Values from experiment

formula & method & melting point [°C] \\
\hline
ErSnTe2 (orthorhombic, incongruent) & experiment & 845 \\
PF3Br2 (covalent form) & experiment & -20 \\
SrSc2O4 & experiment & 2200 \\
Ca12Al14O33 (cubic, congruent, in ordinary (moist) air) & experiment & 1415 \\
AgMg (β' (ordered bcc superlattice), congruent) & experiment & 820 \\
(NH2)2SO2 (orthorhombic) & experiment & 93 \\
SnCoTeSe (incongruent) & experiment & 815 \\
Mg2Ni (incongruent) & experiment & 762 \\
PuGa3 (μ, incongruent) & experiment & 1105 \\
SrZrO3 (perovskite) & experiment & 2650 \\
Eu2(WO4)3 & experiment & 1130 \\
KAg4I5 & experiment & 253 \\
KICl4 (P21/c, monoclinic, in a sealed tube) & experiment & 115 \\
Tb (β) & experiment & 1355 \\
Ac (fcc) & experiment & 1050 \\
Li2CdGeS4 & experiment & 892.2 \\